Values from experiment

In the laboratory, Cu (polycrystal, for Sn, 1089 K) shows a diffusion coefficient of 8.1e-10 cm²/s. According to lab measurements, Si (for P, 1473 K) has a diffusion coefficient of 1.2e-12 cm²/s. In the laboratory, Ti (alpha, for C, 1108 K) shows a diffusion coefficient of 1.3e-08 cm²/s. According to lab measurements, AgBr (0.6-1 mol% Cd, for Cd, 672 K) has a diffusion coefficient of 2.4e-07 cm²/s. According to lab measurements, Ti (Im-3m, β, partial diffusion coefficient, for Cu, 1123 K) has a diffusion coefficient of 2e-08 cm²/s. In the laboratory, Nd2NiO4 (Ruddlesden-Popper, self-diffusion, oxygen excess O4+delta, for O, 873 K) shows a diffusion coefficient of 9.7e-09 cm²/s. According to lab measurements, Fe (α, for C, 1073 K) has a diffusion coefficient of 1.7e-06 cm²/s. According to lab measurements, Fe (α, for C, 1123 K) has a diffusion coefficient of 4.4e-06 cm²/s. According to lab measurements, Al (for Zr, 618 K) has a diffusion coefficient of 3.4e-18 cm²/s. In the laboratory, Al2O3 (ruby, doped with 0.5 mass% Cr, for Cr, 1623 K) shows a diffusion coefficient of 6.94e-13 cm²/s. According to lab measurements, Al2O3 (sapphire, for Cr, 1623 K) has a diffusion coefficient of 4.43e-13 cm²/s. According to lab measurements, Fe (polycrystal, Armco iron, for H, 298 K) has a diffusion coefficient of 6.3e-05 cm²/s.